Laboratory data

formula	static permittivity (measured)
BaTiO3 (ceramic, poled, constant stress, along poling direction)	1700
SiO2 (quartz)	4.6
Bi0.5Pb0.5Sc0.5Ti0.5O3 (film, rhombohedral perovskite, 1000 nm epitaxial (001) film, 298 K)	800
Al2O3 (ceramic, α, at 1 GHz)	9.9
Ca3CoTa2O9 (ceramic, microwave frequency)	23
C (Fd-3m, film, diamond, polycrystalline CVD film)	5.5
SrTiO3 (cubic (m3m), high frequency (clamped))	300
CaMgSi2O6 (C2/c, diopside)	10
ZnS (F-43m, zincblende, at 400 MHz)	7.9
SiO2 (amorphous, approximate)	3.9
GaN (300 K)	9.5
Pr(Ti0.5W0.5)O4 (ceramic, at 6.53 GHz)	20.3
ZnS (ZnS type)	8.3
Nd2Ti2O7 (ceramic, monoclinic, sintered pellet)	30
Ba0.85Ca0.15Ti0.9Zr0.1O3 (ceramic, R-T phase boundary, 298 K)	3000
SrFe0.5Nb0.5O3 (ceramic, microwave frequency)	45
Li2Ge7O15 (at 10 kHz, along c)	9.8
GaN (P63mc, wurtzite, approximate)	9
GaSe (ε, in the basal plane)	9.54
NaClO3 (P213, NaClO3 structure, 298 K)	5.8
Al2O3 (ceramic, at 1 MHz, 99% alumina, 298 K)	9.2
SiO2 (quartz, at 0.5 THz, along c)	4.64
Bi2Zn0.6667Nb1.3333O7 (ceramic, at microwave frequency)	76.2
TiO2 (P42/mnm, rutile, at 1 MHz, along a, 298 K)	86